Experimental results

As measured, LaB6 (polycrystal, Richardson plot value, rod cathode, 1740 to 1960 K) is found to have a work function of 2.4 eV.